By experiment, one obtains for Zn a Poisson's ratio of 0.235. Measurements on ZrO2 yield a Poisson's ratio of 0.23. By experiment, one obtains for Sm (rhombohedral) a Poisson's ratio of 0.282. Measurements on AgBr (Fm-3m, rock salt, from stiffness constants, along [100]) yield a Poisson's ratio of 0.37. By experiment, one obtains for InP (F-43m, zincblende, transverse strain along [11-2], derived from measured elastic constants, along [111], 300 K) a Poisson's ratio of 0.25. Measurements on BaZrO3 yield a Poisson's ratio of 0.31. Measurements on KCl (Fm-3m, rock salt, Hill average from single-crystal elastic constants, 295 K) yield a Poisson's ratio of 0.278. Measurements on CeB6 (single-crystal value, equals c12/(c11+c12), along [100], 200 K) yield a Poisson's ratio of 0.033. By experiment, one obtains for Sc a Poisson's ratio of 0.269. Measurements on Ta2O5 (film, deposited film) yield a Poisson's ratio of 0.23. By experiment, one obtains for Tl (P63/mmc, hcp) a Poisson's ratio of 0.454. By experiment, one obtains for AgCl (Fm-3m, rock salt, Hill average of single-crystal constants, 300 K) a Poisson's ratio of 0.413. Measurements on Gd (P63/mmc, α, close-packed hexagonal) yield a Poisson's ratio of 0.254. By experiment, one obtains for PuO2 (Fm-3m, polycrystal, fluorite, 298 K) a Poisson's ratio of 0.28. By experiment, one obtains for SiC (ceramic, ceramic grade SiC-3) a Poisson's ratio of 0.14. Measurements on SmS (Fm-3m, NaCl type, transverse strain along [001], along [110]) yield a Poisson's ratio of 0.053. Measurements on KNa3Al4Si4O16 (nepheline, hexagonal, Hill average of single-crystal stiffnesses, 298 K) yield a Poisson's ratio of 0.225. By experiment, one obtains for NaCl (Fm-3m, polycrystal, NaCl type, Voigt average from single-crystal elastic constants) a Poisson's ratio of 0.249. Measurements on CdI2 (P-3m1, CdI2 type, Hill average of single-crystal elastic constants, 298 K) yield a Poisson's ratio of 0.305. By experiment, one obtains for SiC (ceramic, HIPed, B and C sintering additives, 298 K) a Poisson's ratio of 0.15. By experiment, one obtains for U (α) a Poisson's ratio of 0.2. Measurements on Al2O3 (ceramic, 99.7 wt.% purity) yield a Poisson's ratio of 0.27. By experiment, one obtains for Ti (polycrystal, hcp, textured rolled and annealed plate) a Poisson's ratio of 0.33. Measurements on FeNiCoMn (polycrystal) yield a Poisson's ratio of 0.22. Measurements on BaTiO3 (ceramic, poled, short-circuit, nu31 (strain along polar axis), derived from measured elastic constants, in the basal plane) yield a Poisson's ratio of 0.3325. By experiment, one obtains for TiZrHfBeNi (amorphous) a Poisson's ratio of 0.353. By experiment, one obtains for ZrSiO4 (zircon, metamict, metamict (radiation-damaged), Hill average from single-crystal elastic constants, 298 K) a Poisson's ratio of 0.295. Measurements on Mo (sample density 10.09 g/cm3) yield a Poisson's ratio of 0.302. By experiment, one obtains for Sm3Ga5O12 (Ia-3d, garnet, Hill average of single-crystal elastic constants, 293 K) a Poisson's ratio of 0.285. By experiment, one obtains for SiO2 (amorphous, fused silica, electrically fused quartz, Type I) a Poisson's ratio of 0.17. Measurements on SiO2 (beta quartz) yield a Poisson's ratio of 0.194. By experiment, one obtains for CsBr (polycrystal, cubic, 293 K) a Poisson's ratio of 0.26.